Cu3TaS4 has a band gap of 2.75 eV.

The conduction band of Li3CuO3 lies 0.88 eV above its valence band.